Measured properties

As measured, Fe (film, initial heat, Type A (strong dissociative) chemisorption, for H2, 293 K) is found to have a heat of adsorption of 34 kcal/mol. Ir ((531) face, initial, low coverage (maximum value), for Xe) was studied experimentally, and its heat of adsorption equals 7.2 kcal/mol. Co (powder, initial heat, powder from nitrate, for O2) was studied experimentally, and its heat of adsorption equals 122 kcal/mol. Ni ((100) face, isosteric heat, approximate, for CO) was studied experimentally, and its heat of adsorption equals 31 kcal/mol. As measured, Pt (for H2) is found to have a heat of adsorption of 16 kcal/mol. Mn (film, initial value, falls with coverage, for O2, 298 K) was studied experimentally, and its heat of adsorption equals 152 kcal/mol. Cr2O3 (powder, outgassed at 400 C, small gas charges, for N2, 90 K) was studied experimentally, and its heat of adsorption equals 9.2 kcal/mol. Cu ((100) face, low coverage, per adsorbed atom, for H) was studied experimentally, and its heat of adsorption equals 56 kcal/mol.